Values from experiment

Pb5(PO4)3Cl (at 589 nm, apatite, in the basal plane) by measurement -> refractive index 2.058
AgGaS2 (I-42d, at 5300 nm, chalcopyrite, along c) by measurement -> refractive index 2.342
CaMg0.97Fe0.03(CO3)2 (R-3, at 589 nm, dolomite, along c) by measurement -> refractive index 1.5034
TiO2 (Pbca, at 589 nm, brookite, single listed value) by measurement -> refractive index 2.6
ZnTe (F-43m, at 589 nm, zincblende, 298 K) by measurement -> refractive index 3.06
(NPF2)4 (at 589 nm, middle principal value) by measurement -> refractive index 1.43
Na3NO3SO4(H2O) (at 589 nm, darapskite, greatest principal value) by measurement -> refractive index 1.486
Ce2Al22O36 (β-Al2O3 type, Nm) by measurement -> refractive index 1.8
Ce(CO3)F (P-62c, at 589 nm, bastnäsite, in the basal plane) by measurement -> refractive index 1.722
Tl2Mn(SeO4)2(H2O)6 (at 589 nm, middle principal value) by measurement -> refractive index 1.6439
LiNbO3 (at 589 nm, trigonal, in the basal plane) by measurement -> refractive index 2.3
LiNbO3 (at 589.3 nm, along c) by measurement -> refractive index 2.203
Be3Al2Si6O18 (at 643 nm, beryl, colourless, along c, 293 K) by measurement -> refractive index 1.5669
Al2BeO4 (Pnma, at 589 nm, chrysoberyl, approximate, natural mineral, greatest principal value) by measurement -> refractive index 1.756
NaBe4SbO7 (P63mc, at 687 nm, swedenborgite, in the basal plane) by measurement -> refractive index 1.7684
CaAl2Si4O12(H2O)6 (at 589 nm, chabazite, natural, pseudo-rhombohedral, least principal value) by measurement -> refractive index 1.4848